## Cr0.2Ni0.7Fe2.1O4 (Fd-3m, powder, spinel)
Experimental results
unit cell: a = 8.345 Å

## Pd2Si (P-62m, Fe2P type)
Experimental results
unit cell: a = 6.496 Å, c = 3.433 Å